Reported measurements

Q: What diffusion prefactor D0 has been measured for Ni (dilute concentration, for H)?
A: 0.007 cm²/s.

Q: What diffusion prefactor D0 has been measured for Cu (for Nb, 1080 to 1179 K)?
A: 2 cm²/s.

Task: give the experimental result for V (polycrystal, for Ti, 1373 to 1623 K).
Answer: diffusion prefactor D0 0.1 cm²/s

Q: What diffusion prefactor D0 has been measured for Au0.51Cd0.49 (for Cd, 713 to 823 K)?
A: 1.5 cm²/s.

Q: What diffusion prefactor D0 has been measured for Ta (bcc, below -75 C, small H concentration, for H)?
A: 2e-06 cm²/s.

Task: give the experimental result for Co (99.9+% purity, for Co).
Answer: diffusion prefactor D0 0.83 cm²/s

Task: give the experimental result for Be0.33Cu0.67 (β, intrinsic diffusion in a concentration gradient, for Be).
Answer: diffusion prefactor D0 0.035 cm²/s

Task: give the experimental result for NaBr (above 450 C, for Br).
Answer: diffusion prefactor D0 50 cm²/s

Task: give the experimental result for Co (lattice self-diffusion, for Co).
Answer: diffusion prefactor D0 0.83 cm²/s

Task: give the experimental result for KCl (for He, 353 to 523 K).
Answer: diffusion prefactor D0 0.035 cm²/s

Task: give the experimental result for Fe (polycrystal, δ, for P, 1643 to 1733 K).
Answer: diffusion prefactor D0 2.9 cm²/s

Q: What diffusion prefactor D0 has been measured for Zr (polycrystal, β, for Co, 1193 to 1873 K)?
A: 0.00326 cm²/s.

Task: give the experimental result for Fe (α, for H, 373 to 873 K).
Answer: diffusion prefactor D0 0.00233 cm²/s

Q: What diffusion prefactor D0 has been measured for Cd (for Zn, in the basal plane, 428 to 593 K)?
A: 0.084 cm²/s.

Q: What diffusion prefactor D0 has been measured for Al (for H)?
A: 0.61 cm²/s.

Q: What diffusion prefactor D0 has been measured for CsCl (powder, α, for Cl, 738 to 893 K)?
A: 24 cm²/s.